Reported measurements

composition	unit cell (experimental)
CrB2 (hexagonal)	a = 2.969 Å
SrTiO3 ((110)-oriented substrate, 298 K)	a = 3.91 Å
CdGa2Te4 (I-4, thiogallate type)	a = 6.081 Å
CuCe3SnS7 (hexagonal)	a = 10.17 Å
RbGe (cubic)	a = 13.19 Å
Nb2C (α, orthorhombic)	a = 12.36 Å, b = 10.89 Å, c = 4.96 Å
CuY3SnS7 (hexagonal)	a = 9.67 Å
Fe4N (film, epitaxial film on mica, out-of-plane spacing)	a = 3.799 Å